silver antimony sulfide
Band gap: 1.72 eV

Sr2MnGe2OS6
Band gap: 3.2 eV